Reported measurements

- Pb(Mg0.24Nb0.48Ti0.28)O3 (perovskite, [011]-poled, polydomain, mm2 macroscopic symmetry, 298 K): piezoelectric coefficient d32 (experimental) -1150 pC/N